Measured properties

K3Li2Nb5O15 (at 633 nm, r13, unclamped, nominal composition) | lab-measured | Pockels coefficient 8.9 pm/V
KH2AsO4 (r63, unclamped) | lab-measured | Pockels coefficient -11 pm/V